Laboratory data

Zn4Si2O7(OH)2(H2O) (hemimorphite, single observed shear mode, near a-b plane; along = direction cosines, along [-0.975,0.218,0.033], 298 K) by measurement -> transverse speed of sound 2617 m/s